Laboratory data

(Mo0.6Ru0.4)80P20 (amorphous, from McMillan equation with mu* = 0.13, McMillan) was studied experimentally, and its electron–phonon coupling constant equals 0.71. As measured, Lu is found to have an electron–phonon coupling constant of 0.31. Zr75Rh25 (amorphous, derived from measured Tc and Debye temperature, McMillan) was studied experimentally, and its electron–phonon coupling constant equals 0.71. Ag0.13Zn0.87 was studied experimentally, and its electron–phonon coupling constant equals 0.292. Mo (deduced from experiment) was studied experimentally, and its electron–phonon coupling constant equals 0.44. HfMoNbTiZr (Coulomb pseudopotential 0.13, as-cast, arc-melted, McMillan) was studied experimentally, and its electron–phonon coupling constant equals 0.63. Re (McMillan) was studied experimentally, and its electron–phonon coupling constant equals 0.46. As measured, Re (empirical value) is found to have an electron–phonon coupling constant of 0.46. Zr0.65Pd0.35 (amorphous) was studied experimentally, and its electron–phonon coupling constant equals 0.6. Nb0.85Mo0.15 (Im-3m, bcc, McMillan) was studied experimentally, and its electron–phonon coupling constant equals 0.7. As measured, HfV2 (McMillan) is found to have an electron–phonon coupling constant of 1. V3Ga0.6Si0.4 (A15) was studied experimentally, and its electron–phonon coupling constant equals 0.65. Nb3Sn was studied experimentally, and its electron–phonon coupling constant equals 1.7. As measured, NbC0.83 (ordered Nb6C5, ordered; derived from Tc, McMillan) is found to have an electron–phonon coupling constant of 0.69. As measured, Mo0.5Tc0.5 (bcc, McMillan) is found to have an electron–phonon coupling constant of 0.91. Nb0.6Re0.1Zr0.1Hf0.1Ti0.1 (mu* taken as 0.13, McMillan) was studied experimentally, and its electron–phonon coupling constant equals 0.7.